Experimental results

- Ta4.5Si (298 K): formation enthalpy (measured) -32.2 kcal/mol
- Al2O3: formation enthalpy (measured) -400 kcal/mol
- PCl5: formation enthalpy (measured) -107 kcal/mol
- MnSO4(H2O)5 (298 K): formation enthalpy (measured) -609.6 kcal/mol